{"formula": "Nb0.8Ti0.2 (annealed 1500 C, aged at 300 C)", "source": "experimental", "Knoop hardness [kgf/mm²]": 330}
{"formula": "(ZnS)0.895(CuInS2)0.105 (F-43m, zincblende)", "source": "experimental", "Knoop hardness [kgf/mm²]": 254}
{"formula": "MoSi2 (100 g load)", "source": "experimental", "Knoop hardness [kgf/mm²]": 1257}
{"formula": "MnSe ((110) face, along [001])", "source": "experimental", "Knoop hardness [kgf/mm²]": 73}